## K0.95Li0.05Ta0.49Nb0.51O3 (approximate value, poled along [001])
Measured results
piezoelectric coefficient d33: 400 pC/N

## PbTiO3 (ceramic, perovskite, sintered pellet, 95-98% dense, 298 K)
Measured results
piezoelectric coefficient d33: 45 pC/N

## Pb0.91La0.09Zr0.65Ti0.35O3 (film, effective, substrate-clamped 2 um film, converse effect, unipolar strain-field slope, nominal composition, 298 K)
Measured results
piezoelectric coefficient d33: 94.9 pC/N

## K0.25Na0.75NbO3 (orthorhombic perovskite, pseudocubic direction, poled multidomain crystal, along [100], 298 K)
Measured results
piezoelectric coefficient d33: 145 pC/N

## ZnO
Measured results
piezoelectric coefficient d33: 11.67 pC/N

## Sr0.92Gd0.053Bi4Ti4O15 (ceramic, poled, before annealing, 298 K)
Measured results
piezoelectric coefficient d33: 22 pC/N

## Bi0.36Pb0.64Sc0.36Ti0.6144Fe0.0256O3 (ceramic, doped with 1 mol% Mn)
Measured results
piezoelectric coefficient d33: 135 pC/N

## PbNb2O6 (ceramic, poled)
Measured results
piezoelectric coefficient d33: 75 pC/N

## (Bi0.5Na0.5TiO3)0.92(BaTi0.95Hf0.05O3)0.08
Measured results
piezoelectric coefficient d33: 135 pC/N

## Bi0.36Sc0.36Pb0.64Ti0.64O3 (ceramic, perovskite, near morphotropic phase boundary)
Measured results
piezoelectric coefficient d33: 460 pC/N

## Pb(Zn0.3017Nb0.6033Ti0.095)O3 (perovskite, morphotropic phase boundary, poled along measurement direction, along [001])
Measured results
piezoelectric coefficient d33: 1600 pC/N

## Bi0.4725Na0.4725Ba0.055TiO3 (highest value observed, along [001])
Measured results
piezoelectric coefficient d33: 450 pC/N

## Bi0.45Na0.45Ba0.1TiO3 (1 at% MnO2 doped)
Measured results
piezoelectric coefficient d33: 287 pC/N

## ZnO (point group 6mm)
Measured results
piezoelectric coefficient d33: 10.6 pC/N

## K0.5Na0.5NbO3 (undoped)
Measured results
piezoelectric coefficient d33: 70 pC/N

## BaTiO3 (tetragonal, engineered neutral domains, domain size 100 um, along [111], 298 K)
Measured results
piezoelectric coefficient d33: 235 pC/N

## Na0.445Bi0.445Ba0.11TiO3 (film, effective, at 5 V dc, spin coated on platinized Si, leaky film)
Measured results
piezoelectric coefficient d33: 29 pC/N

## ZnO (film, effective thin-film coefficient d33,f)
Measured results
piezoelectric coefficient d33: 5.9 pC/N

## PbTiO3 (tetragonal perovskite, 298 K)
Measured results
piezoelectric coefficient d33: 84 pC/N

## BaTiO3 (ceramic, poled, thickness mode)
Measured results
piezoelectric coefficient d33: 140 pC/N

## Pb0.95Ca0.05TiO3 (film, sol-gel film on Si substrate, poled, substrate-clamped)
Measured results
piezoelectric coefficient d33: 50 pC/N

## BaTiO3 (ceramic, [110]-textured ceramic, domain size about 1 um, along [110])
Measured results
piezoelectric coefficient d33: 800 pC/N

## AlN (film, direct effect, sputtered film)
Measured results
piezoelectric coefficient d33: 6 pC/N

## PbZr0.52Ti0.48O3 (ceramic)
Measured results
piezoelectric coefficient d33: 374 pC/N